Values from experiment

In the laboratory, Fe (printed as dc conductivity, 293 K) shows a resistivity of 9.62 μΩ cm. According to lab measurements, Cd0.978Li0.022 (printed value is electrical conductivity, 323 K) has a resistivity of 8.929 μΩ cm. In the laboratory, Pb (solid at melting point, 600.5 K) shows a resistivity of 49 μΩ cm. According to lab measurements, UNiAl (P-62m, ZrNiAl type, approximate, nearly isotropic at 300 K, 300 K) has a resistivity of 150 μΩ cm. In the laboratory, WC (298 K) shows a resistivity of 20 μΩ cm. In the laboratory, Ta (293 K) shows a resistivity of 13.4 μΩ cm. In the laboratory, MoB2 (hexagonal) shows a resistivity of 30 μΩ cm. According to lab measurements, Al69.7Ni20.3Co10 (decagonal quasicrystal, along periodic axis, along c, 298 K) has a resistivity of 40 μΩ cm.